In the laboratory, Y3Fe5O12 (film, 9 nm thick PLD film on Gd3Ga5O12(111), Fe-deficient surface) shows a saturation magnetisation of 0.131 T. In the laboratory, BaFe12O19 (P63/mmc, film, M-type hexaferrite, liquid phase epitaxy film) shows a saturation magnetisation of 0.44 T. According to lab measurements, Gd0.22Y0.78N (film, 4.2 K) has a saturation magnetisation of 0.3 T. According to lab measurements, Ho3Fe5O12 (Ia-3d, garnet, 298 K) has a saturation magnetisation of 0.098 T.